Laboratory data

Experiment gives Sr(Li0.5Os0.5)O3 (Fm-3m, (NH4)3FeF6 type) a unit cell of a = 7.86 Å.

Experiments find that NaCrSe2 (R-3m, α-NaFeO2 type, hexagonal axes) has a unit cell of a = 3.708 Å.

Experiment gives AuPb2 (I4/mcm, Fe2B type) a unit cell of a = 7.31 Å, c = 5.644 Å.

Experiment gives In10Sn6S21 a unit cell of a = 15.571 Å, b = 3.842 Å, c = 27.583 Å.

Experiment gives KClF4 (I4/mcm, KBrF4 type) a unit cell of a = 6.18 Å, c = 10.94 Å.

Experiments find that YFeNi4 has a unit cell of a = 4.904 Å, c = 3.991 Å.

Experiments find that K2HgSnTe4 (tetragonal) has a unit cell of a = 8.58 Å, c = 7.358 Å.

Experiment gives HoInAu (P-62m, powder, Fe2P type) a unit cell of a = 7.683 Å.

Experiment gives C37.8AuCl3 (stage 3 graphite intercalation compound, c-axis identity period (layer repeat)) a unit cell of c = 13.5 Å.

Experiment gives Ti5Si3 (P63/mcm, D8_8) a unit cell of a = 7.44 Å, c = 5.14 Å.

Experiments find that C (graphite) has a unit cell of a = 2.456 Å, c = 6.706 Å.

Experiments find that Al12Fe6Si5 (τ2, monoclinic) has a unit cell of a = 17.8 Å, b = 10.25 Å, c = 8.9 Å.

Experiments find that ZnO (P63mc, wurtzite, bulk standard) has a unit cell of c = 5.206 Å.

Experiments find that Pr2Co7B3 (P6/mmm, 298 K) has a unit cell of a = 5.15 Å, c = 12.75 Å.

Experiments find that MnFe2O4 (Fd-3m, film, spinel, nanocrystalline film, about 700 nm thick) has a unit cell of a = 8.425 Å.

Experiments find that CdAl2Se4 (I-4) has a unit cell of a = 5.74 Å, c = 10.6 Å.

Experiments find that PtAs2 (Pa-3, C2 (pyrite type)) has a unit cell of a = 5.95 Å.

Experiments find that (NH4)2HgNi(NO2)6 (J2_1 or related structure) has a unit cell of a = 10.46 Å.

Experiments find that As2O3 (cubic) has a unit cell of a = 11.08 Å.

Experiment gives ScAsO4 (I41/amd, zircon) a unit cell of a = 6.71 Å, c = 6.113 Å.

Experiment gives CaMg(OH)V0.75As0.25O4 (gottlobite) a unit cell of a = 7.51 Å, b = 9.004 Å, c = 5.948 Å.

Experiment gives Ni2MnGa (nonmodulated tetragonal martensite, cell based on L2_1 axes, nominal composition) a unit cell of a = 5.46 Å, c = 6.58 Å.

Experiments find that YFe4.8Ga7.2 (I4/mmm, ThMn12 type) has a unit cell of a = 8.669 Å, c = 5.093 Å.

Experiments find that Be13W (tetragonal) has a unit cell of c = 4.23 Å.